Reported measurements

| formula | diffusion prefactor D0 [cm²/s], measured |
|---|---|
| Mo (self-diffusion, for Mo) | 4 |
| Li (for Au, 300 to 441 K) | 0.14 |
| Ca5(PO4)3F (apatite, 3He, natural Durango apatite, proton-bombarded, for He) | 2570 |
| Y2O3 (polycrystal, for Y, 1673 to 2073 K) | 0.00024 |